{"formula": "CaHAsO4(H2O) (haidingerite)", "source": "lab-measured", "density [g/cm³]": 2.96}
{"formula": "CaCO3 (specific gravity of chalk pigment)", "source": "lab-measured", "density [g/cm³]": 2.7}
{"formula": "Na7F(AsO4)2(H2O)19 (Fd-3c, from X-ray cell)", "source": "lab-measured", "density [g/cm³]": 1.91}
{"formula": "MoF3 (R-3c, powder, VF3 type, rhombohedral, directly observed density, not X-ray)", "source": "lab-measured", "density [g/cm³]": 4.64}
{"formula": "CaSiO3 (triclinic)", "source": "lab-measured", "density [g/cm³]": 2.9}
{"formula": "CaF2", "source": "lab-measured", "density [g/cm³]": 3.2}
{"formula": "Sr3Ga2N4 (orthorhombic)", "source": "lab-measured", "density [g/cm³]": 5.204}
{"formula": "Sm(NO3)3(H2O)6", "source": "lab-measured", "density [g/cm³]": 2.38}
{"formula": "RbLaSiS4 (orthorhombic)", "source": "lab-measured", "density [g/cm³]": 3.358}
{"formula": "CaSO4(H2O)2 (gypsum, printed as relative density)", "source": "lab-measured", "density [g/cm³]": 2.32}
{"formula": "Ca2MgAl2BSi4O15(OH) (P-1, magnesioaxinite)", "source": "lab-measured", "density [g/cm³]": 3.18}
{"formula": "Na2Ca(PO4)F (P1, nacaphite, measured specific gravity)", "source": "lab-measured", "density [g/cm³]": 2.85}
{"formula": "BaAl4(AsO4)3(OH)5(H2O)5 (P-43m, barium-alumopharmacosiderite, calculated from X-ray cell)", "source": "lab-measured", "density [g/cm³]": 3.03}
{"formula": "CaCO3 (R-3c, calcite, from X-ray cell)", "source": "lab-measured", "density [g/cm³]": 2.7106}
{"formula": "BaBr2(H2O)2 (298 K)", "source": "lab-measured", "density [g/cm³]": 3.7}
{"formula": "Pa (body-centred tetragonal, 298 K)", "source": "lab-measured", "density [g/cm³]": 15.4}
{"formula": "NiTiO3 (hexagonal, 298 K)", "source": "lab-measured", "density [g/cm³]": 5}
{"formula": "Fe2P2S6 (C2/m, X-ray density)", "source": "lab-measured", "density [g/cm³]": 3.1}
{"formula": "Gd3Ga5O12 (Ia-3d, cubic)", "source": "lab-measured", "density [g/cm³]": 7.093}
{"formula": "Mg0.4Fe0.6SiO3 (orthorhombic pyroxene (ferrohypersthene))", "source": "lab-measured", "density [g/cm³]": 3.66}
{"formula": "BaCeSn2Se6 (orthorhombic, X-ray density)", "source": "lab-measured", "density [g/cm³]": 6.087}
{"formula": "Ge9Sn3Sb2Te15 (cubic, quenched metastable high-temperature phase)", "source": "lab-measured", "density [g/cm³]": 6.322}
{"formula": "LaSi2 (I41/amd, α-ThSi2 type)", "source": "lab-measured", "density [g/cm³]": 5.05}
{"formula": "Fe(OH)3", "source": "lab-measured", "density [g/cm³]": 3.12}
{"formula": "Ta3B2", "source": "lab-measured", "density [g/cm³]": 14.923}
{"formula": "BeAl2O4 (chrysoberyl, 298 K)", "source": "lab-measured", "density [g/cm³]": 3.699}
{"formula": "ZnS (F-43m, sphalerite, specific gravity of gem mineral)", "source": "lab-measured", "density [g/cm³]": 4.05}
{"formula": "LiBrO2(H2O) (Pbca)", "source": "lab-measured", "density [g/cm³]": 2.65}
{"formula": "Li0.25Sm0.75Mg0.25Ti0.75O3 (Pnma, perovskite, theoretical density from crystal structure)", "source": "lab-measured", "density [g/cm³]": 5.97}
{"formula": "MgDy2S4 (MnY2S4 type)", "source": "lab-measured", "density [g/cm³]": 5.26}
{"formula": "NiS (P63/mmc, NiAs type)", "source": "lab-measured", "density [g/cm³]": 5.5}
{"formula": "Sr(NO3)2 (specific gravity 60/60 F, 289 K)", "source": "lab-measured", "density [g/cm³]": 2.986}